Nb3Se5Cl7 ($E_g$ = 1.49 eV) is a semiconductor.

SbNbO4 is a wide-gap material. Its band gap is 3.1 eV.

What is the band gap of Ba5Nb4O15? It is approximately 3.8 eV.

What is the band gap of Nb3Sb? It has none, as it is a metal.